Values from experiment

Experiment gives Fe (Im-3m, δ, for Fe, 1686 to 1780 K) an activation energy of diffusion of 57 kcal/mol. Experiment gives Ge (for Ga) an activation energy of diffusion of 72.2 kcal/mol. Experiment gives Pb (0.12 at% Ag, for Ag, 493 to 558 K) an activation energy of diffusion of 15.2 kcal/mol. Experiment gives SiO2 (amorphous, glass, for He) an activation energy of diffusion of 5.6 kcal/mol. Experiment gives Cu (Fm-3m, fcc, for Au) an activation energy of diffusion of 49.7 kcal/mol. Experiments find that ZrSiO4 (zircon, approximate, portions of low-temperature gas release, for He) has an activation energy of diffusion of 40 kcal/mol. Experiment gives Fe (polycrystal, γ, for Fe, 1348 to 1613 K) an activation energy of diffusion of 67.8 kcal/mol. Experiment gives U0.98Mo0.02 (γ, chemical interdiffusion, for Mo, 1123 to 1323 K) an activation energy of diffusion of 47.5 kcal/mol. Experiments find that Co (chemical diffusion, 0.49 at% C, for C, 1123 to 1373 K) has an activation energy of diffusion of 41.5 kcal/mol. Experiments find that Ti (Im-3m, β (bcc), low-temperature range of non-Arrhenius data, for V, 1173 to 1523 K) has an activation energy of diffusion of 32.2 kcal/mol. Experiment gives Zr (α, for H, 723 to 973 K) an activation energy of diffusion of 9.5 kcal/mol. Experiments find that Al0.2184Ni0.7303Ti0.0513 (for Ni, 1173 to 1573 K) has an activation energy of diffusion of 63.74 kcal/mol. Experiments find that Fe0.752Al0.248 (from Snoek relaxation peak of interstitial carbon near 250 C at about 1 kHz, for C) has an activation energy of diffusion of 23 kcal/mol. Experiment gives Fe (Im-3m, polycrystal, α, bcc, for Fe, 1082 to 1162 K) an activation energy of diffusion of 60.3 kcal/mol. Experiments find that Li (polycrystal, 92.5% purity, for Au, 320 to 426 K) has an activation energy of diffusion of 10.49 kcal/mol. Experiment gives H2 (solid, self-diffusion, for H2) an activation energy of diffusion of 0.38 kcal/mol. Experiments find that Be (for Fe, 973 to 1349 K) has an activation energy of diffusion of 51.6 kcal/mol. Experiments find that Ni0.8Mo0.2 (polycrystal, for Ni, 1223 to 1573 K) has an activation energy of diffusion of 48.8 kcal/mol. Experiment gives Zr0.48Nb0.52C0.8 (for Nb, 2500 to 3100 K) an activation energy of diffusion of 153 kcal/mol. Experiment gives Ni (low concentration, for Co) an activation energy of diffusion of 68.3 kcal/mol. Experiment gives Ag0.4285Mg0.5715 (polycrystal, for Ag, 773 to 873 K) an activation energy of diffusion of 28.7 kcal/mol. Experiments find that Zr0.9016Nb0.0984 (for Zr, 1173 to 1473 K) has an activation energy of diffusion of 35 kcal/mol. Experiment gives Ag (for Au, 991 to 1198 K) an activation energy of diffusion of 48.28 kcal/mol. Experiments find that Zn0.99Cu0.01 (for Zn, in the basal plane) has an activation energy of diffusion of 25.5 kcal/mol. Experiment gives Ti (β, chemical diffusion, 0-10 at% V, for V, 1173 to 1573 K) an activation energy of diffusion of 41.4 kcal/mol. Experiments find that Al (initial alloy 5.5-11.0 at% Mg, for Mg, 668 to 850 K) has an activation energy of diffusion of 28.6 kcal/mol. Experiment gives Nb (for Nb) an activation energy of diffusion of 98 kcal/mol. Experiment gives Pr (P63/mmc, polycrystal, dhcp, for Au, 883 to 1023 K) an activation energy of diffusion of 19.7 kcal/mol. Experiment gives Si (for P) an activation energy of diffusion of 81 kcal/mol. Experiments find that Ge (for Pb) has an activation energy of diffusion of 82.8 kcal/mol. Experiments find that Ag0.9584Cu0.0416 (polycrystal, for Ag, 973 to 1163 K) has an activation energy of diffusion of 46.6 kcal/mol. Experiments find that V0.85Nb0.15 (intrinsic diffusion coefficient, for Nb, 1677 to 2023 K) has an activation energy of diffusion of 66.4 kcal/mol.